Measured properties

composition	Schottky barrier for electrons (experimental) [eV]
GaN ((-12-10) face, UHV-cleaved surface, with Au)	1.6
Al0.27Ga0.73N (film, Mo/Au contact annealed at 400 C, on AlGaN/GaN heterostructure, with Mo, 298 to 398 K)	0.87
ZnSe (n-type, with Ag, 300 K)	1.2
GaN (2.9e+17 carriers per cm³, neutron-irradiated 20 h (DEN area), Ge-transmutation-doped n-type, ideality factor 1.20, with Pt)	0.8